Measured properties

Cu (commercial purity, oxygen-bearing, 293 K) | experimental | heat capacity 24 J/(mol K)
AlN (ceramic, 99.9% purity, zero open porosity) | experimental | heat capacity 31 J/(mol K)